Reported measurements

[measured] As2O3 (arsenolite): density = 3.9 g/cm³
[measured] Na4P2O7 (298 K): density = 2.5 g/cm³
[measured] CaAl2Si4O12(H2O)2 (wairakite, natural sample, minor Na): density = 2.3 g/cm³
[measured] Ca(Er0.5Nb0.5)O3 (perovskite-type): density = 5.6 g/cm³
[measured] Fe3Se4 (C2/m, powder, monoclinic, pseudo NiAs type, X-ray density from cell, 293 K): density = 6.5 g/cm³
[measured] MnSb (hexagonal): density = 6.7 g/cm³
[measured] Fe3C: density = 7.7 g/cm³
[measured] Na2ZrSi3O9(H2O)3 (R32, hilairite, calculated from X-ray cell): density = 2.7 g/cm³
[measured] I (I2 molecular solid, 298 K): density = 4.9 g/cm³
[measured] SiB4: density = 2.5 g/cm³
[measured] Ge0.33Se0.67 (amorphous): density = 4.3 g/cm³
[measured] Na2SO4 (Fddd, thenardite, calculated from unit cell): density = 2.7 g/cm³
[measured] RbCaF3 (Pm-3m, cubic perovskite, 298 K): density = 3.4 g/cm³
[measured] Ca(UO2AsO4)2(H2O)10 (uranospinite): density = 3.5 g/cm³
[measured] MgSO4(H2O)5 (P-1, pentahydrite): density = 1.9 g/cm³
[measured] Al2SiO5 (fibrolite (sillimanite)): density = 3.2 g/cm³
[measured] Be3Al2Si6O18 (P6/mcc, beryl): density = 2.7 g/cm³
[measured] HFeO2 (Pnma, goethite, specific gravity of natural mineral): density = 4.4 g/cm³
[measured] Cr (288 to 293 K): density = 7.1 g/cm³
[measured] BaMg(CO3)2 (R32, norsethite, calculated from lattice constants): density = 3.8 g/cm³
[measured] Mg5.11Al2(BN2)2N4 (rhombohedral): density = 2.4 g/cm³
[measured] Cu2S (chalcocite, specific gravity): density = 5.7 g/cm³
[measured] Na2Cu(CO3)2(H2O)3 (chalconatronite): density = 2.3 g/cm³
[measured] Cu2HgSnS4 (I-42m, stannite, 300 K): density = 5.6 g/cm³
[measured] Mn9(AsO3)(AsO4)2(OH)9(H2O)2 (Pnma, synadelphite, calculated from X-ray cell): density = 3.6 g/cm³
[measured] BaCa(CO3)2 (paralstonite): density = 3.8 g/cm³
[measured] NH4Cl (solid, 298 K): density = 1.5 g/cm³
[measured] Am2O3 (β, hexagonal): density = 12 g/cm³
[measured] BaMoO4 (298 K): density = 5 g/cm³
[measured] CsCl (288 to 298 K): density = 4 g/cm³
[measured] B10H16 (298 K): density = 0.84 g/cm³
[measured] SiO2 (quartz, specific gravity of matching liquid): density = 2.6 g/cm³